Measured properties

Cu0.705Zn0.295 (polycrystal, α, extruded bar, composition converted from weight percent, Zn as balance) was studied experimentally, and its density equals 8.5 g/cm³. Ba6Nb2O11 (given as specific gravity) was studied experimentally, and its density equals 6 g/cm³. UN (theoretical density, 298 K) was studied experimentally, and its density equals 14 g/cm³. CaMgSi2O6 (diopside, crystal at melting point, 1664 K) was studied experimentally, and its density equals 3.1 g/cm³. LiAlSi2O6 (beta spodumene) was studied experimentally, and its density equals 2.4 g/cm³. WC was studied experimentally, and its density equals 16 g/cm³. As measured, UAl4 (293 K) is found to have a density of 6 g/cm³. As measured, SiO2 (α-tridymite (high-temperature form), high-temperature form) is found to have a density of 2.2 g/cm³. Na2HAsO4(H2O)12 (monoclinic) was studied experimentally, and its density equals 1.7 g/cm³. As measured, Mg2Al4Si5O18 (specific gravity) is found to have a density of 2.5 g/cm³. BAs (zincblende, 300 K) was studied experimentally, and its density equals 5.2 g/cm³. Pb4SO4(CO3)2(OH)2 (P21/c, leadhillite, calculated from unit cell) was studied experimentally, and its density equals 6.6 g/cm³. PbTe (Fm-3m, altaite, calculated from cell) was studied experimentally, and its density equals 8.3 g/cm³. HgI2 (α (red)) was studied experimentally, and its density equals 6.3 g/cm³. U4O9 (cubic, based on CaF2 type) was studied experimentally, and its density equals 11 g/cm³. Cs3BiCl6 (298 K) was studied experimentally, and its density equals 3.6 g/cm³. Mn5Si3 (P63/mcm, Mn5Si3 type) was studied experimentally, and its density equals 6 g/cm³. As measured, RbCdF3 (Pm-3m, perovskite (cubic), 298 K) is found to have a density of 5 g/cm³. As measured, KClO4 (284 K) is found to have a density of 2.5 g/cm³. Na2Mo2O7 (Cmce, orthorhombic) was studied experimentally, and its density equals 3.5 g/cm³. As measured, PbS2O3 (298 K) is found to have a density of 5.2 g/cm³. As measured, N2 (α, cubic) is found to have a density of 1 g/cm³. ReCl3 (hexagonal) was studied experimentally, and its density equals 4.8 g/cm³. SiO2 (coesite) was studied experimentally, and its density equals 2.9 g/cm³. ReSi (P213, FeSi type (B20)) was studied experimentally, and its density equals 13 g/cm³. As measured, Na8Al6Si6O24Cl2 (sodalite) is found to have a density of 2.4 g/cm³. As measured, FePO4 (Cmcm, powder, ε, orthorhombic CrVO4 type) is found to have a density of 3.8 g/cm³. NaBH3CN (301 K) was studied experimentally, and its density equals 1.2 g/cm³. NH3 (solid) was studied experimentally, and its density equals 0.83 g/cm³. As measured, BaCe(CO3)2F (huanghoite, natural mineral, Ce about half of the rare earths) is found to have a density of 4.6 g/cm³. As measured, Mg2SiO4 (forsterite, Cr4+-doped laser crystal) is found to have a density of 3.2 g/cm³. Na2C2 was studied experimentally, and its density equals 1.6 g/cm³.